Experimental results

Co64V15Si6Al15 (Fm-3m, powder, L2_1, 298 K) | experimental | unit cell a = 5.71 Å